Measured properties

Experiments find that URu2Si2 (tetragonal, along a) has a longitudinal speed of sound of 5241 m/s.
Experiment gives LiNbO3 (along normal to Y+30° cut) a longitudinal speed of sound of 7400 m/s.
Experiment gives LiNbO3 (along transducer thickness) a longitudinal speed of sound of 7340 m/s.
Experiment gives Al2O3 (R-3c, sapphire) a longitudinal speed of sound of 11500 m/s.
Experiment gives Mo (typical value) a longitudinal speed of sound of 6300 m/s.
Experiments find that W (annealed, 293 K) has a longitudinal speed of sound of 5221 m/s.
Experiment gives Ti2AlC0.5N0.5 (211 MAX phase) a longitudinal speed of sound of 8670 m/s.
Experiment gives Cu (Fm-3m, fcc) a longitudinal speed of sound of 4760 m/s.